Laboratory data

In the laboratory, LaVO3 (perovskite) shows a Néel temperature of 137 K.
In the laboratory, FeF3 (FeF3 type, hexagonal) shows a Néel temperature of 363 K.
In the laboratory, CeNiGe3 (Cmmm, SmNiGe3 type) shows a Néel temperature of 5.5 K.
According to lab measurements, Sr2IrO4 (canted antiferromagnet, weak ferromagnetic moment) has a Néel temperature of 240 K.
In the laboratory, Sr2MnWO6 (cubic, (NH4)3FeF6 type) shows a Néel temperature of 10 K.
According to lab measurements, TbRu2Ge2 has a Néel temperature of 30 K.
In the laboratory, YBa2(Cu0.91Fe0.09)3O6.5 (Cu(2) site order) shows a Néel temperature of 280 K.
According to lab measurements, DyOCl has a Néel temperature of 9 K.
In the laboratory, MgV2O4 (spinel, collinear order) shows a Néel temperature of 42 K.
In the laboratory, ErNi2B2C (I4/mmm, LuNi2B2C type) shows a Néel temperature of 6 K.
In the laboratory, Cr shows a Néel temperature of 311.5 K.
According to lab measurements, YbMnO3 (P63cm, powder, hexagonal) has a Néel temperature of 89 K.
In the laboratory, CeC2 shows a Néel temperature of 30 K.
According to lab measurements, Au3Mn has a Néel temperature of 140 K.
In the laboratory, EuFeO3 shows a Néel temperature of 663 K.
According to lab measurements, FeF3 has a Néel temperature of 364.8 K.
According to lab measurements, Cs2Mn3LiF12 (R-3, in applied field of a few tesla) has a Néel temperature of 3.6 K.
According to lab measurements, LaVO3 has a Néel temperature of 137 K.
According to lab measurements, Eu3O4 (Pnma, CaFe2O4 type, approximate) has a Néel temperature of 5 K.
In the laboratory, BiFeO3 (ceramic, perovskite, minimum of longitudinal elastic constant at 10 MHz) shows a Néel temperature of 660 K.
In the laboratory, Er (conical ferromagnetic below 19.6 K) shows a Néel temperature of 85 K.
In the laboratory, Sr2MgOsO6 (double perovskite, approximate) shows a Néel temperature of 110 K.
In the laboratory, VI2 (P-3m1, CdI2 type, paramagnetic to first antiferromagnetic phase; second antiferromagnetic phase below 14.4 K) shows a Néel temperature of 16.3 K.
According to lab measurements, La2CuO4 (Cmce, orthorhombic) has a Néel temperature of 300 K.